{"formula": "GaP (approximate)", "source": "experimental", "band gap [eV]": 2.3}